Values from experiment

In the laboratory, PbS (stoichiometric (n = p), sulfur vapour, for S, 773 to 1023 K) shows an activation energy of diffusion of 1.38 eV. In the laboratory, Si (intrinsic doping, inert N2 ambient, for P, 1113 to 1423 K) shows an activation energy of diffusion of 3.51 eV. According to lab measurements, Fe (for V, 1058 to 1172 K) has an activation energy of diffusion of 2.84 eV. In the laboratory, Si (amorphous, trap-limited, long annealing time limit, for K) shows an activation energy of diffusion of 3.2 eV. In the laboratory, PbSe (1e+18 carriers per cm³, for Sn) shows an activation energy of diffusion of 0.81 eV. In the laboratory, Ni (for Co, 1173 to 1523 K) shows an activation energy of diffusion of 2.9618 eV. In the laboratory, Si (for Na, 1073 to 1373 K) shows an activation energy of diffusion of 0.76 eV. According to lab measurements, Ta (Im-3m, bcc, self-diffusion, for Ta) has an activation energy of diffusion of 4.1 eV.